{"formula": "ZnO ((000-1) face, chemically cleaned, air-exposed, highest value, ideality factor 1.06, with Ag)", "source": "lab-measured", "Schottky barrier for electrons [eV]": 0.99}